Values from experiment

By experiment, one obtains for TiN (Fm-3m, rock-salt, annealed at 1700 C) a unit cell of a = 4.25 Å.

Measurements on Na3P3O9(H2O)1.5 yield a unit cell of a = 11.05 Å, b = 20.7 Å, c = 8.01 Å.

By experiment, one obtains for K2LiAlF6 (R-3m, 12L elpasolite, Cs2NaCrF6 type, high-temperature form) a unit cell of a = 5.61 Å, c = 27.5 Å.

Measurements on Ag0.73Pd0.27 (film, fcc, as-fired thick-film conductor, composition from average measured Pd:Ag ratio) yield a unit cell of a = 4.017 Å.

Measurements on Au3Al (beta' (beta-Mn type)) yield a unit cell of a = 6.91 Å.

Measurements on MoSi2 (I4/mmm, C11) yield a unit cell of a = 3.2 Å, c = 7.85 Å.

By experiment, one obtains for Zr0.905Ce0.095O2 (P42/nmc, tetragonal, fluorite-type non-primitive cell, 298 K) a unit cell of a = 5.118 Å, c = 5.218 Å.

By experiment, one obtains for NbH0.9 (cubic) a unit cell of a = 3.445 Å.

By experiment, one obtains for TiBr3 (R-3, BiI3 type) a unit cell of a = 6.459 Å.

Measurements on Na2PrGeO4(OH) (R1 type, orthorhombic) yield a unit cell of a = 9.52 Å, b = 7.48 Å, c = 6.98 Å.

Measurements on Th7Co3 (hexagonal) yield a unit cell of a = 9.83 Å, c = 6.17 Å.

Measurements on MnAs (hP4) yield a unit cell of a = 3.72 Å.

By experiment, one obtains for CsSnI3 (P4/mbm, tetragonal perovskite, 350 K) a unit cell of a = 8.718 Å, c = 6.191 Å.

Measurements on Pb2Mo15Se19 (hexagonal) yield a unit cell of a = 9.683 Å, c = 57.78 Å.

By experiment, one obtains for Ca2(SO4)(CO3)(H2O)4 (rapidcreekite) a unit cell of a = 15.517 Å, b = 19.226 Å, c = 6.165 Å.

Measurements on PbAgAsS3 (marrite) yield a unit cell of a = 7.291 Å, b = 12.68 Å, c = 5.998 Å.

By experiment, one obtains for SiO2 (P6222, β-quartz) a unit cell of a = 5.01 Å, c = 5.446 Å.

By experiment, one obtains for NH4NO3 (IV) a unit cell of c = 4.926 Å.

By experiment, one obtains for CsF (Fm-3m, rock-salt) a unit cell of a = 6 Å.

Measurements on NdCu2Ge2 (I4/mmm, CeAl2Ga2 type) yield a unit cell of a = 4.129 Å, c = 10.216 Å.

By experiment, one obtains for ScVO4 (I41/amd, powder, zircon, 300 K) a unit cell of a = 6.779 Å, c = 6.135 Å.

Measurements on YNi4B (P6/mmm, 298 K) yield a unit cell of c = 6.942 Å.

By experiment, one obtains for Co3C (Fe3C type) a unit cell of a = 4.53 Å, b = 5.09 Å, c = 6.74 Å.

By experiment, one obtains for ErCl3(H2O)6 (298 K) a unit cell of c = 7.834 Å.

By experiment, one obtains for MnSO4 (powder, α) a unit cell of a = 5.26 Å.

By experiment, one obtains for Cu1.83Mo3S4 (R-3, CoMo3S4 type, hexagonal axes, 298 K) a unit cell of a = 9.773 Å, c = 10.255 Å.

Measurements on Ni3Si2 (high-temperature form, NiAs type) yield a unit cell of a = 3.82 Å.

By experiment, one obtains for Se (trigonal) a unit cell of a = 4.38 Å, c = 4.92 Å.

By experiment, one obtains for WAl4 (monoclinic) a unit cell of a = 5.272 Å, b = 17.771 Å, c = 5.218 Å.

By experiment, one obtains for Pb9Sb8S21 (semseyite, monoclinic) a unit cell of a = 13.64 Å.

Measurements on Cd10(PO4)6(OH)2 (P63, apatite, superstructure cell) yield a unit cell of a = 16.199 Å, c = 6.648 Å.

Measurements on KAlSi2O6 (leucite, cubic, 898 K) yield a unit cell of a = 13.4 Å.